As measured, KMg3(AlSi3O10)(OH)2 (phlogopite, natural mineral sample) is found to have a density of 2.8 g/cm³.
As measured, MnSiO3 (rhodonite) is found to have a density of 3.726 g/cm³.
As measured, SiC (ceramic, sintered plate) is found to have a density of 3.219 g/cm³.
Be2(BO3)(OH)(H2O) (berborite) was studied experimentally, and its density equals 2.05 g/cm³.